Laboratory data

Experiments find that MgCl2 has a heat of fusion of 43.1 kJ/mol.
Experiment gives V2O5 (orthorhombic) a heat of fusion of 65.3 kJ/mol.
Experiment gives Mg2Sn (Fm-3m, fluorite) a heat of fusion of 47.7 kJ/mol.